Values from experiment

Fe | measured | cohesive energy 415.5 kJ/mol
Er (enthalpy of formation of monatomic gas) | measured | cohesive energy 317 kJ/mol
Pt (standard enthalpy of atomization at 25 C, most stable form, 298 K) | measured | cohesive energy 564 kJ/mol
In (standard sublimation enthalpy, 298 K) | measured | cohesive energy 243 kJ/mol
Ru (standard enthalpy of atomization at 298 K, 298 K) | measured | cohesive energy 651 kJ/mol
Mg (sublimation enthalpy) | measured | cohesive energy 148 kJ/mol
Ta (enthalpy of atomization) | measured | cohesive energy 774 kJ/mol
Np (standard enthalpy of vaporization to atoms) | measured | cohesive energy 465 kJ/mol
Mo (bcc) | measured | cohesive energy 657.3 kJ/mol
Al2O3 (α, 0 K) | measured | cohesive energy 3052 kJ/mol
C (sublimation enthalpy at 298 K, not 0 K, 298 K) | measured | cohesive energy 716.67 kJ/mol
Lu (heat of sublimation) | measured | cohesive energy 427.4 kJ/mol